Band gap
- LaZnAsO: 1.5 eV
- GaP0.5As0.5: 2.03 eV